Experiment gives TiO2 (P42/mnm, ceramic, rutile, at 1 MHz, 299 K) a static permittivity of 100.

Experiments find that Sr0.5Ba0.5Nb2O6 (tetragonal (4mm), along a) has a static permittivity of 370.

Experiments find that SrTiO3 (ceramic, perovskite) has a static permittivity of 270.

Experiments find that HfO2 (film, approximate value, polycrystalline gate dielectric film) has a static permittivity of 20.

Experiments find that La10MgTi9O34 (ceramic, at 5.9 GHz) has a static permittivity of 29.

Experiments find that PbNb2O6 (for longitudinal-wave transducer element) has a static permittivity of 240.

Experiment gives Al2O3 (ceramic, 99.5% alumina, at 1 GHz, 1073 K) a static permittivity of 11.

Experiments find that Sr(Ni0.5W0.5)O3 (ceramic, at microwave frequency) has a static permittivity of 18.